{"formula": "KBr (773 K)", "source": "experimental", "density [g/cm³]": 2.6}
{"formula": "AgI (P63mc, B4)", "source": "experimental", "density [g/cm³]": 5.7}